Values from experiment

Pt ((111) face, initial heat, low coverage, for H2) by measurement -> heat of adsorption 77 kJ/mol
C (powder, graphite, n-hexane, low coverage, graphitised carbon black, for C6H14) by measurement -> heat of adsorption 42 kJ/mol
TiO2 ((110) face, for O2) by measurement -> heat of adsorption 18 kJ/mol
Fe ((100) face, desorption energy, beta2 state, for H) by measurement -> heat of adsorption 50 kJ/mol
TiO2 ((110) face, for CO) by measurement -> heat of adsorption 42 kJ/mol
Ni (strong-binding sites, before Al2O3 deposition, for CO) by measurement -> heat of adsorption 135 kJ/mol
Pt ((100) face, for CO) by measurement -> heat of adsorption 155 kJ/mol
Fe ((110) face, for CO) by measurement -> heat of adsorption 147 kJ/mol